| Crystal | Band-gap energy (eV) |
|---|---|
| CeNiGe3 | 0 |
| CuLa3GeSe7 | 2.0 |